Researchers measured Mo (polycrystal, mean desorption energy, neutrals and ions averaged, for Cs) and found that its heat of adsorption is 2.1 eV.
When W (low coverage, for K) is measured, the heat of adsorption is 2.9 eV.